## Fe2P (hexagonal)
Experimental results
melting point: 1644 K

## NiI2 (R-3m, CdCl2 type)
Experimental results
melting point: 1070 K

## TaN
Experimental results
melting point: 3630 K

## EuCl3
Experimental results
melting point: 891 K

## BaSO4 (cubic)
Experimental results
melting point: 1853 K

## As2Se3
Experimental results
melting point: 645 K

## CoTi
Experimental results
melting point: 1598 K

## BaF2
Experimental results
melting point: 1617 K

## DyCl3 (beta)
Experimental results
melting point: 924 K

## MoC (hexagonal, congruent, approximate)
Experimental results
melting point: 2866 K

## F5TeOSO2Cl
Experimental results
melting point: 204 K

## GeS2 (α (high-temperature form), congruent)
Experimental results
melting point: 1123 K

## CdRb2(PO3)4 (congruent)
Experimental results
melting point: 1039 K

## Eu (cI)
Experimental results
melting point: 1090 K

## Cd (P63/mmc, hcp)
Experimental results
melting point: 594.1 K

## InAs
Experimental results
melting point: 1215 K